Experiment gives ZrO2 (powder, monoclinic, surface enthalpy, nanocrystalline, area from XRD crystallite size) a mean surface energy of 4.2 J/m².